Laboratory data

Experiment gives Al2O3 (corundum, isotropic polycrystalline average) a transverse speed of sound of 6.37 km/s.

Experiments find that CaAl2Si2O8 (anorthite, slowest shear wave, along [010]) has a transverse speed of sound of 2.91 km/s.

Experiment gives K0.5Rb0.5Cl (Fm-3m, rock salt, Hill average from single-crystal constants, 300 K) a transverse speed of sound of 1.851 km/s.

Experiments find that SiO2 (amorphous, fused quartz) has a transverse speed of sound of 3.72 km/s.

Experiments find that Mg2SiO4 (Pnma, olivine, Hill average of single-crystal constants, 298 K) has a transverse speed of sound of 5.018 km/s.

Experiments find that Sm3Ga5O12 (Ia-3d, garnet, Hill average of single-crystal elastic constants, 293 K) has a transverse speed of sound of 3.522 km/s.

Experiment gives Mg a transverse speed of sound of 3.08 km/s.

Experiment gives Ho (293 K) a transverse speed of sound of 1.729 km/s.

Experiments find that Hg2Br2 (tetragonal, Hill average of single-crystal constants, 298 K) has a transverse speed of sound of 0.91 km/s.

Experiments find that Dy2O3 (Ia-3, polycrystal, Mn2O3 type, 298 K) has a transverse speed of sound of 2.809 km/s.

Experiment gives MgSiO3 (enstatite, isotropic average from elastic moduli, 298 K) a transverse speed of sound of 4.85 km/s.

Experiment gives LiF (Fm-3m, polycrystal, rock salt) a transverse speed of sound of 4.31 km/s.

Experiments find that Na2Al2Si3O10(H2O)2 (natrolite, quasi-shear, displacement in (100) plane, along [011]) has a transverse speed of sound of 3.49 km/s.

Experiments find that KCl0.618Br0.382 (Fm-3m, rock salt, Hill average from single-crystal constants, 298 K) has a transverse speed of sound of 1.947 km/s.

Experiment gives Ca5(PO4)3F (fluorapatite, isotropic polycrystal average) a transverse speed of sound of 3.81 km/s.

Experiments find that MgSiO3 (perovskite, isotropic aggregate value) has a transverse speed of sound of 6.7 km/s.

Experiment gives Si (Fd-3m, diamond, along [111]) a transverse speed of sound of 5.09 km/s.

Experiment gives LiNbO3 (along 163° Y) a transverse speed of sound of 4.56 km/s.

Experiment gives SnO2 (P42/mnm, rutile) a transverse speed of sound of 3.84 km/s.

Experiment gives C (amorphous, amorphous carbon) a transverse speed of sound of 2.407 km/s.

Experiment gives Mg0.85Fe0.15SiO3 (orthopyroxene, displacement along [0-11], along [011]) a transverse speed of sound of 4.549 km/s.

Experiments find that Na (polarised along [1-10], along [110], 298 K) has a transverse speed of sound of 0.84 km/s.

Experiment gives InAs a transverse speed of sound of 2.35 km/s.

Experiment gives NaCl (cubic, polarised along [1-10], along [110], 298 K) a transverse speed of sound of 2.92 km/s.